[lab-measured] Mg (along a, 400 K): linear thermal expansion coefficient = 27.1 10⁻⁶/K
[lab-measured] ThO2 (cubic, 300 to 873 K): linear thermal expansion coefficient = 7.7 10⁻⁶/K
[lab-measured] Bi2Te3 (in the basal plane, 600 K): linear thermal expansion coefficient = 17 10⁻⁶/K
[lab-measured] TiN (293 to 1273 K): linear thermal expansion coefficient = 7.5 10⁻⁶/K
[lab-measured] Zr0.869Ti0.126Hf0.005 (polycrystal, forged alloy, 293 K): linear thermal expansion coefficient = 5.19 10⁻⁶/K
[lab-measured] Ag (fcc, 600 K): linear thermal expansion coefficient = 21 10⁻⁶/K
[lab-measured] Al2O3 (sapphire, used for in-plane mismatch): linear thermal expansion coefficient = 7.5 10⁻⁶/K
[lab-measured] Al (polycrystal, 99.5% commercial purity, as cast, 293 to 373 K): linear thermal expansion coefficient = 24 10⁻⁶/K
[lab-measured] Li0.25Mg2Al4.25Si4.75O18 (hexagonal cordierite (indialite structure), along c, 298 to 998 K): linear thermal expansion coefficient = -3.09 10⁻⁶/K
[lab-measured] CaF2 (fluorite, 273 to 373 K): linear thermal expansion coefficient = 19 10⁻⁶/K
[lab-measured] Tb (P63/mmc, hcp, along c): linear thermal expansion coefficient = 17.9 10⁻⁶/K
[lab-measured] MnSiO3 (pyroxmangite, along a, 297 to 1073 K): linear thermal expansion coefficient = 7.6 10⁻⁶/K
[lab-measured] GaN (P63mc, wurtzite, mean, along a, 300 to 900 K): linear thermal expansion coefficient = 5.59 10⁻⁶/K
[lab-measured] VN (approximate, 294 to 1366 K): linear thermal expansion coefficient = 8.1 10⁻⁶/K
[lab-measured] Mo (150 K): linear thermal expansion coefficient = 4 10⁻⁶/K
[lab-measured] MgF2 (in the basal plane, 800 K): linear thermal expansion coefficient = 15.77 10⁻⁶/K
[lab-measured] SiC (polycrystal, α, 298 to 1273 K): linear thermal expansion coefficient = 4.7 10⁻⁶/K
[lab-measured] BN (cubic, 703 K): linear thermal expansion coefficient = 4.8 10⁻⁶/K
[lab-measured] Mo (238 K): linear thermal expansion coefficient = 4.8 10⁻⁶/K
[lab-measured] Bi (200 K): linear thermal expansion coefficient = 12.9 10⁻⁶/K
[lab-measured] SiO2 (amorphous, 273 to 573 K): linear thermal expansion coefficient = 0.627 10⁻⁶/K
[lab-measured] KMg3(Si3Al)O10F2 (fluor-phlogopite, mean above 400 °C, along b): linear thermal expansion coefficient = 4.8 10⁻⁶/K
[lab-measured] Cs2CuCl4 (along a, 275 K): linear thermal expansion coefficient = 35.5 10⁻⁶/K
[lab-measured] Al6Si2O13 (mullite, fused mullite, along c): linear thermal expansion coefficient = 6.1 10⁻⁶/K
[lab-measured] HfMgMo1.5W1.5O12 (along c): linear thermal expansion coefficient = -5.23 10⁻⁶/K
[lab-measured] ZrC: linear thermal expansion coefficient = 8.6 10⁻⁶/K
[lab-measured] TiO2 (P42/mnm, rutile, along a, 299 to 1383 K): linear thermal expansion coefficient = 8.3 10⁻⁶/K
[lab-measured] C (graphite, highly oriented pyrolytic graphite, in the basal plane, 200 K): linear thermal expansion coefficient = -0.8 10⁻⁶/K
[lab-measured] TiO2 (tetragonal, along c, 313 K): linear thermal expansion coefficient = 9.19 10⁻⁶/K
[lab-measured] Ga2Te3 (77 K): linear thermal expansion coefficient = 9.2 10⁻⁶/K
[lab-measured] S (273 to 373 K): linear thermal expansion coefficient = 90 10⁻⁶/K
[lab-measured] NiO (1673 K): linear thermal expansion coefficient = 14.9 10⁻⁶/K